Reported measurements

KH2PO4 (r63, clamped, magnitude only) | lab-measured | Pockels coefficient 8.8 pm/V
ZnS (at 546 nm, r41, unclamped) | lab-measured | Pockels coefficient 2 pm/V
KH2PO4 (at 546 nm, tetragonal, r63, unclamped) | lab-measured | Pockels coefficient 10.3 pm/V
KH2PO4 (r63) | lab-measured | Pockels coefficient 9.9 pm/V
LiTaO3 (R3c, at 633 nm, lithium niobate type, r33, clamped) | lab-measured | Pockels coefficient 30.3 pm/V
Bi12GeO20 (I23, at 666 nm, r41, dc) | lab-measured | Pockels coefficient 3.4 pm/V
CdS (at 589 nm, hexagonal (6mm), effective rc, unclamped) | lab-measured | Pockels coefficient 4 pm/V
LiTaO3 (r13) | lab-measured | Pockels coefficient 8 pm/V